Reported measurements

formula, source, resistivity [μΩ cm]
"CuCo2S4 (Fd-3m, spinel, p-type metal, 300 K)", measured, 400
"Zn (ideal part, residual resistivity excluded; mean over directions, 273 K)", measured, 5.45
"Ba (Im-3m, bcc, 295 K)", measured, 41
"Mg0.991Al0.009 (alloy, composition converted from wt%, 300 K)", measured, 6.37
Ce, measured, 75.2
"NbB2 (P6/mmm, AlB2 type, 298 K)", measured, 32
"Li (Im-3m, bcc, 295 K)", measured, 9.4
"SNBr0.4 (brominated polymeric (SN)x, quasi-one-dimensional conductor, chain direction presumed, 298 K)", measured, 25
"Ru (polycrystal, sintered rod, 94% dense, 99.99% pure, 273 K)", measured, 6.67
"Zn (P63/mmc, hcp, 293 K)", measured, 6.1
"C16.3ICl1.1 (conductivity, stage 2, in the basal plane, 300 K)", measured, 3.57
Ti55Nb30Si15 (amorphous), measured, 160
Fe5Si3 (293 K), measured, 170
"Cu (conductivity, electrical conductor grade, 293 K)", measured, 1.79
"Bi (R-3m, in the basal plane, 293 K)", measured, 109
Nb3B4 (300 K), measured, 33.5